Values from experiment

## Na2SO4 (orthorhombic)
Lab-measured results
density: 2.663 g/cm³

## Cu3(AsO4)2 (P21/c, monoclinic)
Lab-measured results
density: 5.18 g/cm³

## N2H5Cl (orthorhombic)
Lab-measured results
density: 1.5 g/cm³

## MgCO3(H2O)3 (P21/c, monoclinic)
Lab-measured results
density: 1.85 g/cm³

## CoSeO4(H2O)5
Lab-measured results
density: 2.51 g/cm³

## Ca3Al2O6(H2O)6 (cubic C3AH6)
Lab-measured results
density: 2.53 g/cm³

## Te2(SeO4)O3 (Pmn21, directly measured density, not X-ray)
Lab-measured results
density: 4.82 g/cm³

## Na2ZrSi3O9(H2O)2 (catapleite)
Lab-measured results
density: 2.8 g/cm³

## OsP2 (300 K)
Lab-measured results
density: 9.531 g/cm³

## Al (approximate value, 373 K)
Lab-measured results
density: 2.7 g/cm³

## Al(OH)3 (monoclinic)
Lab-measured results
density: 2.423 g/cm³

## Cu2(ReO4)2
Lab-measured results
density: 5.7 g/cm³